Values from experiment

Q: What static permittivity has been measured for Ba4Sm9.333(Ti0.8Sn0.2)18O54 (ceramic, at microwave frequency)?
A: 59.

Task: give the experimental result for LiNbO3 (R3c, congruent composition, constant strain (clamped), along c).
Answer: static permittivity 29